Laboratory data

formula, source, density [g/cm³]
"Nd6CoGe2S14 (hexagonal, calculated from X-ray cell)", experimental, 4.967